Experimental results

composition	bond length (experimental) [Å]
I0.33NbSe4 (short bond in Nb chain, for Nb-Nb)	3.06
Pu5Ir3 (I4/mcm, W5Si3 type, approximately stoichiometric, for Ir-Ir)	2.86
VS2 (CdX2 type, for V-S)	2.37
KPtCl3(NH3)(H2O) (Cmc21, Cl(3) site, for Pt-Cl)	2.28
Si (crystalline, for Si-Si)	2.35
InAs (F-43m, zincblende, from lattice constant, for In-As, 298 K)	2.623
Ca11(SiO4)4O2S (I-4m2, jasmundite, for Si-O)	1.635
KZr2(AsO4)3 (R-3c, NaZr2(PO4)3 type, shorter of two Zr-O distances, for Zr-O)	2.04
VS4 (VS4 type, monoclinic I2/c, short distance of alternating V-V chain, for V-V, along c)	2.841
Ni12P5 (I4/m, for Ni-Ni)	2.45
CuS (P63/mmc, covellite, tetrahedral CuS4, three bonds, for Cu-S)	2.302
Gd2Cl3 (shared edges of Gd6 octahedra, for Gd-Gd)	3.37
CuAsS (lautite, for Cu-As)	2.42
UPtGa5 (shortest U-U distance, for U-U)	4.341
Fe3O4 (Fd-3m, magnetite, inverse spinel, octahedral Fe3+/Fe2+ site, for Fe-O)	2.058
Cr2MgO4 (Fd-3m, spinel, for Cr-O)	2
Cu6Fe2S8Sn (P-4m2, mawsonite, Fe(1) site, for Fe-S)	2.26
MnSe (Fm-3m, NaCl type (B1), for Mn-Se)	2.725
CuSmO2 (R-3m, delafossite, for Sm-O)	2.325
Cs2CuBr4 (Pnma, orthorhombic, Br(2) site, for Cu-Br)	2.38
YFe2 (Fd-3m, C15 Laves, for Y-Y)	3.18
KLi6IrO6 (R-3m, stuffed α-Li6UO6 type, shorter of two distances, for Li-O)	1.93
Nd (Im-3m, β, bcc, high-temperature phase, above 1128 K, for Nd-Nd)	3.577
U(Co0.5Cu0.5)2Ge2 (I4/mmm, ThCr2Si2 type, for U-(Co,Cu))	3.213
Fe (γ, for Fe-Fe, 1223 K)	2.585
Ce2O3 (La2O3 type, for Ce-O)	2.39
ReB2 (P63/mmc, ReB2 type, for B-B)	1.82
CaS (Fm-3m, NaCl type (B1), for Ca-S)	2.842
FeSb2 (Pnnm, marcasite/loellingite type, four of the six cation-anion bonds, for Fe-Sb, 298 K)	2.575
B2O3 (P3121, for B-O)	1.368
KHF2 (symmetric hydrogen bond, for F-H)	1.13
Mo6S6Br2 (shortest, for Mo-S)	2.401